Laboratory data

[measured] KH2AsO4 (KDP type, 298 K): unit cell = a = 7.63 Å, c = 7.163 Å
[measured] Ba2BiIrO6 (Fm-3m, cubic rock-salt-ordered double perovskite, 500 K): unit cell = a = 8.518 Å
[measured] As2S3 (orpiment): unit cell = a = 11.49 Å, b = 9.59 Å, c = 4.25 Å
[measured] CrMg2Al12 (cubic): unit cell = a = 14.68 Å
[measured] EuEr2S4 (CaFe2O4 type): unit cell = b = 14.172 Å
[measured] TbNiAl0.4In0.6 (powder, 300 K): unit cell = a = 7.3 Å, c = 3.81 Å
[measured] Ni0.2Cu0.8Fe2O4 (Fd-3m, powder, cubic spinel): unit cell = a = 8.29 Å
[measured] CuGaS2 (I-42d, film, chalcopyrite): unit cell = a = 5.353 Å